Reported measurements

formula	melting point (measured) [°C]
Zn(NO3)2(H2O)4	48
Cr2Ta	1980
Hg (solid)	-40
P4O10 (H (hexagonal))	420
Nb3B2 (tetragonal)	2080
Ne (solid, isotope 22Ne)	-248
Y3Al5O12 (Ia-3d, garnet, Ce-doped)	1970
P (cubic)	44
CsI	632
K3Bi2	420
Li2Th4(MoO4)9 (incongruent)	1010
MnO	1780
Pu	638
Ba2NaNb5O15	1440
Na2SO4	897
Pt0.798Ir0.202 (liquidus)	1830